ZrO2 was studied experimentally, and its melting point equals 2994 K. As measured, V is found to have a melting point of 2225 K.